composition, source, Debye temperature [K]
"Ta (Debye fit near T/theta = 0.3, calorimetric)", experimental, 230